Laboratory data

Mo0.176W0.824 (chemical interdiffusion, composition converted from wt%, for W, 2273 to 2773 K) by measurement -> diffusion prefactor D0 0.05 cm²/s
CoO (chemical diffusion, not self-diffusion, for Co) by measurement -> diffusion prefactor D0 0.0043 cm²/s
As2Se3 (amorphous, for Au, 403 to 445 K) by measurement -> diffusion prefactor D0 8e+08 cm²/s
Ti (β, for O, 1223 to 1688 K) by measurement -> diffusion prefactor D0 1.6 cm²/s
ZnO (polycrystal, for Zn, 1070 to 1640 K) by measurement -> diffusion prefactor D0 1.3 cm²/s
Y (polycrystal, α, for Zr, 1273 to 1573 K) by measurement -> diffusion prefactor D0 0.004 cm²/s
Ti (polycrystal, β, for Be, 1188 to 1573 K) by measurement -> diffusion prefactor D0 0.8 cm²/s
Na (bcc, for Na) by measurement -> diffusion prefactor D0 0.14 cm²/s
Ni0.97S (for Ni, in the basal plane, 998 to 1153 K) by measurement -> diffusion prefactor D0 0.0085 cm²/s
Nb (polycrystal, for Ti, 1898 to 2348 K) by measurement -> diffusion prefactor D0 0.4 cm²/s
Fe (Im-3m, α (bcc), for Cr) by measurement -> diffusion prefactor D0 2.5 cm²/s
Co (for C, 723 to 1073 K) by measurement -> diffusion prefactor D0 0.087 cm²/s